Laboratory data

[lab-measured] Al (from elastic intensity versus temperature, diffraction): Debye temperature = 387 K
[lab-measured] W (Debye curve fitted where Cm = half of 3R, calorimetric): Debye temperature = 310 K
[lab-measured] Cs (from T^3 range at low temperature, calorimetric): Debye temperature = 38 K
[lab-measured] Cr2GeC (211 MAX phase, calorimetric): Debye temperature = 467 K
[lab-measured] LiF (calorimetric): Debye temperature = 740 K
[lab-measured] Pb (from specific heat between half and 1.5 times theta, calorimetric): Debye temperature = 88 K
[lab-measured] TiO (from heat capacity near 40 K, apparently counted per formula unit rather than per atom, calorimetric): Debye temperature = 436 K
[lab-measured] Y3Fe5O12: Debye temperature = 600 K
[lab-measured] Bi (low-temperature limit, calorimetric): Debye temperature = 119 K
[lab-measured] Y (α, elastic, 0 K): Debye temperature = 258 K
[lab-measured] Bi1.6Pb0.4Sr1.6Ba0.4Ca2Cu3O10 (ceramic, Bi-2223, approximate single-Debye fit over 120-230 K, oxygen content assumed, calorimetric, 120 to 230 K): Debye temperature = 510 K
[lab-measured] Na (from heat capacity at T near half the Debye temperature, calorimetric): Debye temperature = 160 K